Measured properties

[experimental] ZnSiO3 (ilmenite, K' assumed 4): bulk modulus = 216 GPa
[experimental] GaSb (4-coordinate): bulk modulus = 56 GPa
[experimental] Co74Fe6B20 (amorphous): bulk modulus = 166 GPa
[experimental] LiCl (Fm-3m, rock salt, adiabatic, 295 K): bulk modulus = 32 GPa